Laboratory data

[measured] Pr2Co7B3 (P6/mmm, 2c site, for Co, 2 K): ordered moment = 1.8 μB
[measured] ErMn2O5 (sinusoidal order, for Er, 1.5 K): ordered moment = 6.9 μB
[measured] Mn11Pd21 (for Mn): ordered moment = 4 μB
[measured] CrSb2 (for Cr, 4 K): ordered moment = 1.94 μB
[measured] CrAs (Pnma, MnP type, double-helical magnetic structure, for Cr): ordered moment = 1.7 μB
[measured] CeIn3 (Pm-3m, AuCu3 type, for Ce): ordered moment = 0.65 μB
[measured] NdMn2Ge1.6Si0.4 (powder, total moment, canted ferromagnetic state, for Mn, 300 K): ordered moment = 1.5 μB
[measured] Fe2.5Cr0.5Al0.5Si0.5 (Fm-3m, powder, DO3, Fe on B sites, nominal composition, for Fe, 10 K): ordered moment = 2.06 μB
[measured] TbNi2B2C (first-harmonic amplitude of spin-density wave, for Tb, along a, 1.5 K): ordered moment = 9.5 μB
[measured] MnFe2O4 (Fd-3m, spinel, tetrahedral A site, for Mn, 4.2 K): ordered moment = 4.6 μB
[measured] Fe2.75Cr0.25Al0.5Si0.5 (Fm-3m, powder, DO3, Cr on B and D sites, antiparallel to Fe, nominal composition, for Cr, 10 K): ordered moment = 1.52 μB
[measured] FePd (Fm-3m, disordered fcc, atomically disordered, for Pd): ordered moment = 0.35 μB
[measured] UPd2Al3 (low temperature, approximate, for U): ordered moment = 0.85 μB
[measured] Cr (bcc, results vary with specimen preparation, for Cr): ordered moment = 0.4 μB
[measured] Y2Fe13.72Si0.28B (P42/mnm, 4c site, for Fe, 8 K): ordered moment = 1.8 μB
[measured] NiO (NaCl type, rhombohedrally distorted, for Ni): ordered moment = 1.8 μB